Values from experiment

According to lab measurements, K2WO4 has a melting point of 927 °C.